Laboratory data

According to lab measurements, LiF (295 K) has an elastic constant C12 of 47.6 GPa. According to lab measurements, Kr (Fm-3m, fcc, first sound, 114 K) has an elastic constant C12 of 1.725 GPa. According to lab measurements, Al2O3 (sapphire) has an elastic constant C12 of 158 GPa. In the laboratory, BaSO4 (barytes) shows an elastic constant C12 of 45.9 GPa. According to lab measurements, Ge (298 K) has an elastic constant C12 of 48.23 GPa. According to lab measurements, Y3Al5O12 (Ia-3d, garnet, Nd-doped) has an elastic constant C12 of 111 GPa. According to lab measurements, Ag0.92In0.08 has an elastic constant C12 of 89 GPa. In the laboratory, TiO2 (P42/mnm, rutile) shows an elastic constant C12 of 180 GPa. In the laboratory, CoSi2 (298 K) shows an elastic constant C12 of 138 GPa. In the laboratory, Pr (dhcp) shows an elastic constant C12 of 22.95 GPa. In the laboratory, Ca3Rh4Sn13 (ternary stannide, 200 K) shows an elastic constant C12 of 73.3 GPa. According to lab measurements, In (77 K) has an elastic constant C12 of 40.56 GPa. According to lab measurements, ZnS (300 K) has an elastic constant C12 of 65.3 GPa. According to lab measurements, GaSb (adiabatic, 298 K) has an elastic constant C12 of 40.4 GPa. In the laboratory, Ag (298 K) shows an elastic constant C12 of 93.7 GPa. In the laboratory, Rh shows an elastic constant C12 of 194 GPa.